## Si (polycrystal, 1273 K)
Measured results
thermal conductivity: 30 W/(m K)